formula, source, unit cell
Np4O4S3 (monoclinic), measured, "a = 4.07 Å, b = 6.76 Å, c = 3.89 Å"
"YTe (Fm-3m, NaCl type)", measured, a = 6.095 Å